Reported measurements

formula	unit cell (experimental)
(NH4)H2PO4 (I-42d, biphosphammite)	a = 7.514 Å, c = 7.539 Å
Y (Im-3m, bcc, high-temperature phase)	a = 4.08 Å
Ho3Fe5O12	a = 12.376 Å
BaZnFeF7 (low-temperature, BaMnFeF7 type)	a = 5.439 Å, b = 10.841 Å, c = 9.082 Å